Laboratory data

formula & method & resistivity [μΩ cm] \\
\hline
Mo0.744Re0.256 (1473 K) & experiment & 68 \\
Th (273 K) & experiment & 13.9 \\
Fe0.736Si0.165Al0.099 (approximate, Sendust 9.6 wt% Si, 5.5 wt% Al) & experiment & 120 \\
Al (773 K) & experiment & 8.9 \\